Reported measurements

Experiment gives Si (donor, for P) a defect level below the conduction band of 0.044 eV.
Experiment gives Si (0/- transition, one H atom, hydrogenated p-type Si, for AgH complex) a defect level below the conduction band of 0.45 eV.